Laboratory data

[measured] Hg0.8W0.2Ba2CuO4.4: unit cell = a = 3.871 Å, c = 9.416 Å
[measured] Mg5(SiO4)2(OH)2 (hydroxyl-chondrodite, P21/b setting, a unique, alpha 108.7 deg): unit cell = a = 4.752 Å, b = 10.35 Å, c = 7.914 Å
[measured] Fe3C (cementite): unit cell = a = 4.524 Å, b = 5.089 Å, c = 6.743 Å
[measured] CsPbCl3 (tetragonal perovskite): unit cell = a = 5.59 Å, c = 5.63 Å